Experiment gives BaSnO3 (cubic perovskite) a unit cell of a = 4.12 Å.
Experiments find that TlSCN (orthorhombic) has a unit cell of a = 6.78 Å, b = 6.81 Å, c = 7.6 Å.
Experiments find that Na3InAs2 (monoclinic) has a unit cell of a = 9.68 Å, b = 7.55 Å, c = 15.73 Å.
Experiments find that Sr0.4K0.6BiO3 (I4/mcm, tetragonal distorted perovskite) has a unit cell of a = 5.94 Å, c = 8.44 Å.
Experiment gives Ag0.33V2O5 (β) a unit cell of a = 15.38 Å, b = 3.62 Å.
Experiments find that LiFePO4 (powder, olivine, doped with about 1.6% Al and 1% Ti, Li- and Fe-deficient) has a unit cell of a = 10.33 Å, b = 6.01 Å, c = 4.7 Å.
Experiment gives BaHg (Pm-3m, B2) a unit cell of a = 4.13 Å.
Experiments find that Ni10P3Sn (as-cast multiphase sample) has a unit cell of a = 7.67 Å.
Experiment gives CrSBr (294 K) a unit cell of c = 7.96 Å.
Experiment gives Tl2Mn2(BeF4)3 (P213, powder, langbeinite type) a unit cell of a = 10.26 Å.
Experiment gives HgGa2S4 (chalcopyrite type) a unit cell of c = 10.24 Å.
Experiments find that Cr0.47S0.53 (P63/mmc, NiAs type) has a unit cell of a = 3.45 Å, c = 5.75 Å.
Experiment gives Fe3C (cementite) a unit cell of a = 4.52 Å, b = 5.08 Å, c = 6.73 Å.
Experiments find that Sn0.7Mn0.3Te (Fm-3m, NaCl type, approximate, quenched from 700 C) has a unit cell of a = 6.21 Å.
Experiments find that Ga3Tb (Pm-3m, β, Cu3Au type) has a unit cell of a = 4.29 Å.
Experiment gives Cu3SbS4 (tetragonal) a unit cell of a = 5.38 Å.